{"formula": "Ta4AlC3 (polycrystal, 413 MAX phase, 50 N load, 10 um grains)", "source": "measured", "Vickers hardness [GPa]": 5.1}
{"formula": "Mo (298 K)", "source": "measured", "Vickers hardness [GPa]": 1.53}
{"formula": "Al61Cr12Ti27 (Meyer hardness, 1.08 HV, load about 2 N)", "source": "measured", "Vickers hardness [GPa]": 3.456}
{"formula": "Y2Si2O7 (γ, approximate)", "source": "measured", "Vickers hardness [GPa]": 6}